Experimental results

Q: What unit cell has been measured for FeSb (P63/mmc, B8_1)?
A: a = 4.124 Å, c = 5.173 Å.

Task: give the experimental result for ThSe (Fm-3m, B1).
Answer: unit cell a = 5.89 Å

Task: give the experimental result for Ca4Sm6Si6O24(OH)2 (apatite, hydrothermally synthesized).
Answer: unit cell a = 9.5 Å, c = 6.94 Å

Q: What unit cell has been measured for EuFeO3 (orthorhombic)?
A: c = 7.681 Å.

Q: What unit cell has been measured for NiSbS (ullmannite)?
A: a = 5.933 Å.

Q: What unit cell has been measured for LiFePO4 (powder, olivine, regenerated, 1.2577% Al impurity)?
A: a = 10.329 Å, b = 6.008 Å, c = 4.693 Å.

Task: give the experimental result for Cu3.1Ti0.1875Sn0.9S4 (cubic).
Answer: unit cell a = 5.432 Å

Task: give the experimental result for NbP (β-NbP).
Answer: unit cell a = 3.34 Å, c = 11.408 Å

Q: What unit cell has been measured for Zr(Al0.5Fe0.5)2 (P63/mmc, C14)?
A: a = 5.15 Å, c = 8.372 Å.

Q: What unit cell has been measured for LiFe0.5Mn0.5O2 (LiFeO2 type (NaCl superstructure or random))?
A: a = 4.184 Å.

Task: give the experimental result for LaB4 (P4/mbm, powder, UB4 type, 298 K).
Answer: unit cell a = 7.324 Å, c = 4.181 Å

Q: What unit cell has been measured for NbN (hexagonal)?
A: a = 2.98 Å, c = 11.27 Å.

Task: give the experimental result for CsNO3 (Pa-3, I (cubic), high-temperature phase, above 154 C).
Answer: unit cell a = 8.98 Å

Q: What unit cell has been measured for Gd4.67(SiO4)3O (P63/m, apatite type, P63/m)?
A: a = 9.431 Å.

Q: What unit cell has been measured for Fe3O4 (spinel)?
A: a = 8.391 Å.

Task: give the experimental result for ScB2C2 (oP20).
Answer: unit cell a = 5.175 Å, b = 10.075 Å, c = 3.44 Å

Q: What unit cell has been measured for AsLiMg (F-43m, MgAgAs type)?
A: a = 6.22 Å.

Task: give the experimental result for Zn (hcp, 298 K).
Answer: unit cell a = 2.665 Å, c = 4.947 Å

Task: give the experimental result for VC (Fm-3m, rock-salt).
Answer: unit cell a = 4.158 Å

Task: give the experimental result for LiCdBO3 (P6/m, β, hexagonal).
Answer: unit cell a = 8.324 Å, c = 3.264 Å

Task: give the experimental result for BaFe0.5W0.5O3 (perovskite, doubled cubic or pseudocubic cell, 8 ABX3 formulas).
Answer: unit cell a = 8.133 Å

Task: give the experimental result for Bi25FeO40 (I23, powder, γ-Bi2O3-like (bcc), oxygen content 40-δ).
Answer: unit cell a = 10.21 Å

Task: give the experimental result for NiMnSb (half-Heusler).
Answer: unit cell a = 5.904 Å

Task: give the experimental result for NH2OH (orthorhombic).
Answer: unit cell a = 7.292 Å, b = 4.392 Å, c = 4.875 Å

Task: give the experimental result for HgBa2CuO4 (P4/mmm, Hg-1201).
Answer: unit cell a = 3.86 Å, c = 9.5 Å

Task: give the experimental result for Ge0.82Mn0.18Te (rhombohedral).
Answer: unit cell c = 10.31 Å

Q: What unit cell has been measured for AcOBr?
A: a = 4.27 Å, c = 7.4 Å.

Task: give the experimental result for PrNH4P4O12 (monoclinic, PrNH4P4O12 type).
Answer: unit cell a = 7.916 Å, b = 12.647 Å, c = 10.672 Å

Q: What unit cell has been measured for Cu2NiSn3S8 (cubic)?
A: a = 10.302 Å.

Q: What unit cell has been measured for Yb2O2SO4 (powder, orthorhombic)?
A: a = 4.117 Å, b = 3.972 Å, c = 12.49 Å.

Task: give the experimental result for NH4Al11O17 (P63/mmc, β-alumina, stoichiometric, after loss of excess NH3).
Answer: unit cell c = 22.66 Å

Q: What unit cell has been measured for CeNb3O9 (A-site-deficient perovskite, orthorhombic, high-temperature form)?
A: a = 3.899 Å, b = 3.917 Å, c = 7.881 Å.